Measured properties

Measurements on La2CuO4 (approximate, extrapolated to 0 K) yield a static permittivity of 70.
Measurements on BaTiO3 (ceramic, at 1 kHz, typical bulk ceramic, approximate, depends on grain size) yield a static permittivity of 1600.